[experimental] MgLiSb (C1 type (fluorite-like)): unit cell = a = 6.61 Å
[experimental] SmH2 (Fm-3m, fluorite): unit cell = a = 5.374 Å
[experimental] SnTe (SnS type, 110 K): unit cell = a = 12.1 Å, b = 4.36 Å, c = 4.57 Å
[experimental] Mg3Si2O5(OH)4 (antigorite, natural serpentinite sample, orthorhombic six-layer cell): unit cell = a = 5.3 Å
[experimental] Gd2Si2O7 (orthorhombic, type E): unit cell = a = 13.87 Å, b = 5.07 Å, c = 8.33 Å
[experimental] CaSO4(H2O)2 (gypsum, I2/a cell): unit cell = a = 5.677 Å
[experimental] Na3Zr1.667Si0.667P2.333O12 (powder, rhombohedral NASICON, 293 K): unit cell = a = 8.902 Å, c = 22.805 Å
[experimental] La0.9Ca0.1Mn0.9Li0.1O3 (ceramic, monoclinic, nominal composition, minute unidentified XRD peaks): unit cell = a = 5.489 Å, b = 5.497 Å, c = 7.804 Å
[experimental] La0.968Mn0.968O3 (orthorhombic perovskite, Pbnm setting, 1 K): unit cell = a = 5.511 Å, b = 5.471 Å, c = 7.764 Å
[experimental] SmBi (Fm-3m, NaCl type): unit cell = a = 6.358 Å
[experimental] SeO2 (tetragonal): unit cell = a = 8.35 Å, c = 5.05 Å
[experimental] Ag (Fm-3m, fcc, 298 K): unit cell = a = 4.086 Å
[experimental] Mg (α, hexagonal): unit cell = a = 3.209 Å, c = 5.211 Å
[experimental] Sr2ScSbO6 (tetragonal): unit cell = a = 8.019 Å, c = 8.063 Å
[experimental] Hg (R-3m, solid, below -39 C): unit cell = a = 3.464 Å, c = 6.677 Å
[experimental] Tl4GeS4 (monoclinic): unit cell = c = 7.608 Å